Experiments find that Cr8O21 (298 K) has a formation enthalpy of -4680 kJ/mol.
Experiment gives Mn2O3 (298 K) a formation enthalpy of -959 kJ/mol.
Experiments find that SiC has a formation enthalpy of -69 kJ/mol.
Experiments find that CuO (298 K) has a formation enthalpy of -165 kJ/mol.
Experiments find that NaClO3 (298 K) has a formation enthalpy of -366 kJ/mol.
Experiments find that RbH (Fm-3m, NaCl type, 298 K) has a formation enthalpy of -47 kJ/mol.
Experiment gives Pr2O3 (Ia-3, C-type (bcc), 298.15 K) a formation enthalpy of -1830 kJ/mol.
Experiment gives Ag2S (acanthite, 298.15 K) a formation enthalpy of -33 kJ/mol.
Experiment gives KAlSi2O6 (leucite, 298.15 K) a formation enthalpy of -3040 kJ/mol.
Experiments find that BaCeO3 (298.15 K) has a formation enthalpy of -1690 kJ/mol.
Experiment gives CoSn (298 K) a formation enthalpy of -30 kJ/mol.
Experiment gives EuCl2 (orthorhombic) a formation enthalpy of -812 kJ/mol.